[experimental] Sn (β, in the basal plane, 500 K): linear thermal expansion coefficient = 20 10⁻⁶/K
[experimental] ThC0.76 (293 to 1023 K): linear thermal expansion coefficient = 5.8 10⁻⁶/K
[experimental] ZrC (fcc): linear thermal expansion coefficient = 6.7 10⁻⁶/K
[experimental] ThO2 (ceramic, mean up to the stated temperature): linear thermal expansion coefficient = 10 10⁻⁶/K
[experimental] SiO2 (amorphous, film, CVD oxide): linear thermal expansion coefficient = 1.5 10⁻⁶/K
[experimental] LiAlSiO4 (ceramic, eucryptite, mean, up to 700 C): linear thermal expansion coefficient = -6 10⁻⁶/K
[experimental] HfN: linear thermal expansion coefficient = 6.9 10⁻⁶/K
[experimental] SrZrO3 (perovskite, along a, 973 to 1123 K): linear thermal expansion coefficient = 7.6 10⁻⁶/K
[experimental] SiO2 (amorphous, fused silica, 193 to 273 K): linear thermal expansion coefficient = 0.22 10⁻⁶/K
[experimental] Fe2SiO4 (1273 K): linear thermal expansion coefficient = 14 10⁻⁶/K
[experimental] TlI (300 K): linear thermal expansion coefficient = 45 10⁻⁶/K
[experimental] BaZr0.8Y0.2O3 (perovskite, oxygen-deficient (O3-delta), in vacuum, 373 to 1123 K): linear thermal expansion coefficient = 9.7 10⁻⁶/K
[experimental] ZrC (273 to 1548 K): linear thermal expansion coefficient = 6.7 10⁻⁶/K
[experimental] Nb (211.3 K): linear thermal expansion coefficient = 6.8 10⁻⁶/K
[experimental] MgB2 (P6/mmm, AlB2 type, along a, 298 K): linear thermal expansion coefficient = 5.4 10⁻⁶/K
[experimental] Mn3Zn0.93N (polycrystal, M_NTE antiferromagnetic antiperovskite, 4 to 185 K): linear thermal expansion coefficient = 0.58 10⁻⁶/K
[experimental] Os (293 to 313 K): linear thermal expansion coefficient = 4.6 10⁻⁶/K
[experimental] Pb (Fm-3m, fcc, 83 to 292 K): linear thermal expansion coefficient = 26 10⁻⁶/K
[experimental] Al0.9986Mo0.0014 (rapidly quenched foil, 0.5 wt% Mo, 673 K): linear thermal expansion coefficient = 23 10⁻⁶/K
[experimental] NaBrO3 (493 K): linear thermal expansion coefficient = 48 10⁻⁶/K
[experimental] Ga2Se3 (300 K): linear thermal expansion coefficient = 9 10⁻⁶/K
[experimental] Al (polycrystal, 99.992% pure, wrought, 293 to 373 K): linear thermal expansion coefficient = 24 10⁻⁶/K
[experimental] Y2O3 (ceramic, 293 to 473 K): linear thermal expansion coefficient = 5.8 10⁻⁶/K
[experimental] CdTe (800 K): linear thermal expansion coefficient = 5.8 10⁻⁶/K